Experimental results

PbNd2S4 (I-43d, cubic, Th3P4 type) was studied experimentally, and its unit cell equals a = 8.63 Å.
Ga3O3N (Fd-3m, cubic spinel, synthesized at 5 GPa and 1700 C) was studied experimentally, and its unit cell equals a = 8.28 Å.
La2(SO4)3(H2O)8 (orthorhombic) was studied experimentally, and its unit cell equals a = 17.37 Å, b = 9.95 Å, c = 9.55 Å.
LaPbSe2 (cubic) was studied experimentally, and its unit cell equals a = 6.09 Å.